[measured] GaN (donor, Ga site, freestanding GaN substrate, for Si): defect level below the conduction band = 30 meV
[measured] Si (double donor, second donor level (+/++), for S): defect level below the conduction band = 613 meV